Reported measurements

formula & method & refractive index \\
\hline
PbSO4 (at 656 nm, anglesite, greatest principal value, 293 K) & experiment & 1.9 \\
LiRbB4O7 (at 400.5 nm, least principal value, 298 K) & experiment & 1.5 \\
Ag (film, at 2000 nm) & experiment & 0.78 \\
BeI2 (at 589 nm, orthorhombic, greatest principal value) & experiment & 2 \\